Reported measurements

Experiments find that CaSb10O10S6 (C2/c, at 486 nm, sarabauite, R1, polished section) has a reflectance of 20.1 %.

Experiments find that SiO (amorphous, at 165.3 nm) has a reflectance of 12 %.

Experiments find that MnFe2O4 (Fd-3m, jacobsite, red light, polished section, natural mineral) has a reflectance of 16 %.

Experiments find that Al (film, at 400 nm, fresh vacuum-deposited surface) has a reflectance of 92.4 %.

Experiments find that Pt (film, at 800 nm, freshly evaporated mirror coating) has a reflectance of 78.5 %.

Experiment gives Fe1.14Te (at 400 nm, 20 K) a reflectance of 11 %.

Experiments find that Cu (at 9000 nm) has a reflectance of 98.4 %.

Experiment gives Ag3AuSe2 (at 620 nm, fischesserite) a reflectance of 32.6 %.

Experiment gives C (at 580 nm, graphite, R2, maximum for polarised light) a reflectance of 21.3 %.

Experiments find that SbAs (at 546 nm, stibarsen, R1, lower of two principal reflectances, in air) has a reflectance of 61.6 %.

Experiments find that Ni (at 1000 nm) has a reflectance of 72 %.

Experiments find that SiC (at 10000 nm) has a reflectance of 7 %.